Experimental results

- CsBr (Pm-3m, CsCl structure, adiabatic, 4.2 K): elastic constant C44 (measured) 9.99 GPa
- TiC (cubic, 298 K): elastic constant C44 (measured) 178 GPa
- SiC (F-43m, β (zincblende)): elastic constant C44 (measured) 252 GPa
- SiO2 (amorphous): elastic constant C44 (measured) 31.2 GPa